Q: What Vickers hardness has been measured for Pd77.5Ag6Si16.5 (amorphous)?
A: 450 kgf/mm².